Experimental results

composition	melting point (measured) [K]
PSFCl2	177
CuGaTe2 (I-42d, chalcopyrite)	1150